Laboratory data

Researchers measured CeCu5.2Ag0.8 and found that its Néel temperature is 0.7 K.

When Mn3AgN (antiperovskite, upper limit of triangular antiferromagnetic phase) is measured, the Néel temperature is 290 K.

Researchers measured LaMnO3 (weak spontaneous magnetisation develops below it) and found that its Néel temperature is 143 K.

Researchers measured GdCoO3 and found that its Néel temperature is 2.9 K.

When Ho (approximate; onset of incommensurate magnetic order) is measured, the Néel temperature is 133 K.

When FeTe (slightly off-stoichiometric, coincident structural transition) is measured, the Néel temperature is 67 K.

When PrBa2Cu3O6.97 (Pr sublattice ordering) is measured, the Néel temperature is 16.6 K.

Researchers measured MnPd and found that its Néel temperature is 825 K.

Researchers measured YCrO3 and found that its Néel temperature is 141 K.

When Er2Ru2O7 (Fd-3m, pyrochlore) is measured, the Néel temperature is 93 K.

Researchers measured RbCoF3 (approximate) and found that its Néel temperature is 100 K.

Researchers measured ErCu2Si2 (I4/mmm, ThCr2Si2 type) and found that its Néel temperature is 2 K.

When Ni0.47Co0.53O is measured, the Néel temperature is 401 K.

When MnFeO3 is measured, the Néel temperature is 78 K.

When K2Mn0.88Fe0.12F4 is measured, the Néel temperature is 44 K.

When GdPd2Ge (Pnma, Fe3C type) is measured, the Néel temperature is 7.2 K.